Laboratory data

Measurements on C (Fd-3m, diamond, Rydberg-Vinet fit, updated ruby pressure scale, 300 K) yield a bulk modulus of 448.9 GPa.
By experiment, one obtains for CeO2 (powder, cerianite, isothermal, K' assumed 4) a bulk modulus of 230 GPa.
Measurements on H2O (ice, near the melting point, not room temperature) yield a bulk modulus of 7.7 GPa.
Measurements on MgO(Al2O3)3.5 (spinel, adiabatic, 298 K) yield a bulk modulus of 206.3 GPa.
Measurements on Sm2SrAl2O7 yield a bulk modulus of 159.8 GPa.
Measurements on FeO (isothermal, 298 K) yield a bulk modulus of 154 GPa.
Measurements on Os yield a bulk modulus of 412 GPa.
Measurements on NaBrO3 (cubic, from single-crystal elastic constants, 293 K) yield a bulk modulus of 30.8 GPa.